- MnI2(H2O)2 (298 K): formation enthalpy (measured) -194 kcal/mol
- Cr5Si3 (298 K): formation enthalpy (measured) -64 kcal/mol